## ZrO2 (average boundary, from groove angles, 1523 K)
Measured results
grain-boundary energy: 0.39 J/m²

## Ag (coherent twin boundary)
Measured results
grain-boundary energy: 0.008 J/m²

## Pt (coherent twin boundary, 1573 K)
Measured results
grain-boundary energy: 0.11 J/m²

## Fe (γ, typical value, 1623 K)
Measured results
grain-boundary energy: 0.76 J/m²

## Ni (Fm-3m, fcc, symmetrical twin boundary)
Measured results
grain-boundary energy: 0.043 J/m²

## Au (grain boundary)
Measured results
grain-boundary energy: 0.38 J/m²

## Ag (pure tilt boundaries, maximum over misorientation angle, from ratio to surface energy 1310 erg/cm2, 1173 K)
Measured results
grain-boundary energy: 0.46 J/m²

## Al
Measured results
grain-boundary energy: 0.33 J/m²

## Al (polycrystal, general high-angle boundary, 723 K)
Measured results
grain-boundary energy: 0.32 J/m²

## Fe (γ, high-angle boundary)
Measured results
grain-boundary energy: 0.85 J/m²

## Cu (polycrystal, average high-angle boundary, free energy, 1198 K)
Measured results
grain-boundary energy: 0.62 J/m²

## Ni
Measured results
grain-boundary energy: 0.77 J/m²

## Cu0.9922Sb0.0078 (polycrystal, average high-angle boundary, free energy, 1223 K)
Measured results
grain-boundary energy: 0.32 J/m²

## Au (polycrystal, fcc, general grain boundary, 1273 K)
Measured results
grain-boundary energy: 0.38 J/m²

## Cu0.2Au0.8 (high-angle boundary, 1123 K)
Measured results
grain-boundary energy: 0.32 J/m²

## Cu (twin boundary, from ratio to grain boundary energy, 1223 K)
Measured results
grain-boundary energy: 0.028 J/m²